- YBa2Cu3O7 (transition midpoint): superconducting temperature (lab-measured) 90 K
- Tl2Ba2CaCu2O8 (2212): superconducting temperature (lab-measured) 105 K